## Pt3Sn (Pm-3m, L1_2, 298 K)
Experimental results
unit cell: a = 4.01 Å

## Nb (Im-3m, bcc, 298 K)
Experimental results
unit cell: a = 3.29 Å

## RbAgO (I4/mmm)
Experimental results
unit cell: a = 10.03 Å, c = 5.67 Å

## Mn2SiS4 (orthorhombic)
Experimental results
unit cell: b = 7.45 Å